Laboratory data

- CrB2 (melting or dissociation, not distinguished): melting point (experimental) 2200 °C
- (XeF6)(IrF5): melting point (experimental) 116 °C
- Co3Si (P63/mmc, Ni3Sn type, incongruent): melting point (experimental) 1214 °C
- CsIBr2: melting point (experimental) 248 °C
- Cu (freezing point, IPTS-68 scale): melting point (experimental) 1084.5 °C
- KHS: melting point (experimental) 455 °C
- Sn (bulk): melting point (experimental) 232 °C
- Tl2SnS3 (monoclinic, congruent): melting point (experimental) 426 °C
- TeI4: melting point (experimental) 272 °C
- Na3AsO4(H2O)12: melting point (experimental) 85.5 °C
- Bi4Ge3O12 (scintillator crystal): melting point (experimental) 1050 °C
- HCl(H2O)2 (solid): melting point (experimental) -17.7 °C
- Ba4K6B8O19 (incongruent): melting point (experimental) 869 °C
- ThSiO4: melting point (experimental) 1975 °C
- MgSiO3 (enstatite): melting point (experimental) 1550 °C
- CuI: melting point (experimental) 591 °C
- BeO (approximate): melting point (experimental) 2500 °C
- Sc2Si2O7: melting point (experimental) 1860 °C
- DyGa2: melting point (experimental) 1330 °C
- Gd2Te3: melting point (experimental) 1255 °C
- Ti2O3 (monoclinic): melting point (experimental) 1830 °C
- WOF4 (monoclinic): melting point (experimental) 110 °C
- ZnTe: melting point (experimental) 1295 °C
- RbCoCl3: melting point (experimental) 485 °C